Reported measurements

Q: What magnetic order has been measured for La2CuO4 (Cu2+ moments along [110])?
A: antiferromagnetic.

Q: What magnetic order has been measured for CsWCl6?
A: antiferromagnetic.

Task: give the experimental result for Fe2O3 (α, with weak parasitic ferromagnetism).
Answer: magnetic order antiferromagnetic

Q: What magnetic order has been measured for Ho(Rh0.65Ir0.35)4B4 (inferred from anomaly shape, two transitions)?
A: antiferromagnetic.

Task: give the experimental result for LaMnO3 (O'-orthorhombic, ferromagnetic (001) planes coupled antiferromagnetically along c).
Answer: magnetic order antiferromagnetic

Task: give the experimental result for FeOOH (goethite, α, orthorhombic, weak parasitic ferromagnetism superimposed).
Answer: magnetic order antiferromagnetic

Task: give the experimental result for NdBa2Cu3O6.78 (Nd sublattice, 2-D order).
Answer: magnetic order antiferromagnetic

Task: give the experimental result for Mn4N (Pm-3m, ε, γ′-Fe4N type, noncollinear spin structure).
Answer: magnetic order ferrimagnetic